Experimental results

compound	refractive index (lab-measured)
CaCO3 (at 500 nm, calcite, along c)	1.5
CaCO3 (at 687 nm, calcite, along c)	1.5
NaCl (Fm-3m, at 190 nm, rock salt, relative to air, 293 K)	1.9
H6U(UO2SiO4)6(H2O)30 (P21/c, at 589 nm, swamboite, middle principal value)	1.7
CaSO4(H2O)2 (at 589 nm, gypsum, least principal value)	1.5
NaKSO4 (at 589 nm, aphthitalite, along c)	1.5
Ca0.97Yb0.03F2.03 (Fm-3m, ceramic, fluorite, at lasing wavelength, 1025-1040 nm)	1.4
Ca4(CO3)Si6Al6O24 (I4/m, at 589 nm, meionite, along c)	1.6
Mo (at 13 nm)	0.92
TlAl(SO4)2(H2O)12 (at 589 nm, alum, 283 to 296 K)	1.5
Ge (at 1771 nm)	4.1
CsF (at 589 nm, cubic, 298 K)	1.5
SrSO4 (at 589 nm, celestine, least principal value)	1.6
CaZn2(PO4)2(H2O)2 (at 589 nm, greatest principal value)	1.6
PbSe (at 1060 nm, 298 K)	4.7
PbTe (long-wavelength limit, n infinity)	5.7
(NH4)2Ti(SO4)3 (at 589 nm, greatest principal value)	1.8
HfOCl2(H2O)8 (tetragonal, greatest principal value)	1.6
KFe3AlSi3O10(OH)2 (C2/m, at 589 nm, annite-1M, synthetic end-member, greatest principal value)	1.7
AgGaS2 (at 632.8 nm, along c)	2.5
NaAlSi2O6 (at 589 nm, jadeite, anisotropic crystal)	1.7
Sc2O3 (Ia-3, at 300 nm, cubic)	2
MgO (at 4000 nm, 295 K)	1.7
NaBePO4 (at 589 nm, middle principal value)	1.6
NaAlSi2O6 (polycrystal, at 589 nm, jadeite, natural jade, mean index)	1.7
PbTe (300 K)	6.1
Cu(UO2)2(PO4)2(H2O)8 (at 589 nm, metatorbernite, in the basal plane)	1.6
CaYAlO4 (at 589 nm, middle principal value)	1.9
Na4Mn5Si10O24(OH)6(H2O)6 (P31m, at 589 nm, zakharovite, along c)	1.5
KTa0.65Nb0.35O3 (at 633 nm, 4mm, in the basal plane)	2.3
ZnTe (at 570 nm, cubic (-43m))	3.1
LiNbO3 (at 632.8 nm, doped with 5 mol% MgO, Li/Nb = 0.97, along c)	2.2